Measured properties

Experiments find that HoAlO3 (orthorhombic, metastable phase) has a unit cell of a = 5.18 Å, b = 5.32 Å, c = 7.37 Å.
Experiments find that YSF (P4/nmm, powder, α (PbFCl type)) has a unit cell of a = 3.77 Å, c = 6.8 Å.
Experiment gives Pm (P63/mmc, dhcp (α), 297 K) a unit cell of a = 3.65 Å, c = 11.65 Å.
Experiments find that Fe0.05Mg0.95O (Fm-3m, rock-salt) has a unit cell of a = 4.22 Å.
Experiment gives NaFe3(PO4)2(OH)4(H2O)2 (cyrilovite) a unit cell of a = 7.32 Å, c = 19.4 Å.
Experiment gives NiNb4Se8 (P63/mmc, powder, Co1/4NbSe2 type) a unit cell of c = 12.42 Å.
Experiments find that Mg1.4Ni0.6SiO4 (olivine, 53.2% of Ni on M1, 46.8% on M2) has a unit cell of a = 4.75 Å, b = 10.2 Å, c = 5.96 Å.
Experiment gives Y2SiBe2O7 (P-421m) a unit cell of a = 7.28 Å, c = 4.75 Å.
Experiments find that IrSi3 (P63/mmc, Na3As type) has a unit cell of a = 4.35 Å, c = 6.61 Å.
Experiments find that Cs2GeF6 (Fm-3m, K2PtCl6 type) has a unit cell of a = 8.99 Å.
Experiment gives ZnMn3C (Pm-3m, cubic antiperovskite) a unit cell of a = 3.92 Å.
Experiment gives SrTiO3 (cubic) a unit cell of a = 3.9 Å.
Experiment gives Cs2Au2Cl6 (body-centred tetragonal) a unit cell of a = 7.49 Å, c = 10.87 Å.
Experiments find that CeCoIn5 (tetragonal) has a unit cell of a = 4.6 Å, c = 7.54 Å.
Experiments find that ZnO (300 K) has a unit cell of a = 3.25 Å, c = 5.21 Å.
Experiments find that DyCo3H4 (R-3m, powder, PuNi3 type) has a unit cell of a = 5.26 Å, c = 26.77 Å.